formula, source, heat of fusion [kJ/mol]
KO2, measured, 20.52
K2Cr2O7, measured, 36.7